Experiments find that Ca2Y5F19 has a melting point of 1150 °C. Experiments find that SbCl3 has a melting point of 73.3 °C. Experiments find that Cu2GeS3 (congruent) has a melting point of 942 °C. Experiments find that Be (hexagonal) has a melting point of 1277 °C. Experiments find that KHSO4 has a melting point of 210 °C. Experiments find that CaTiO3 has a melting point of 1975 °C. Experiment gives ZrCl2 a melting point of 730 °C. Experiment gives Na2HPO4(H2O)7 a melting point of 48 °C. Experiments find that AsCl4AsF6 (ionic, AsCl4+ AsF6-) has a melting point of 160 °C. Experiments find that Cs3SmI6 has a melting point of 705 °C. Experiments find that Li3K2BP4O14 (orthorhombic, congruency not established) has a melting point of 695 °C. Experiments find that V6Si5 (incongruent (peritectic)) has a melting point of 1670 °C.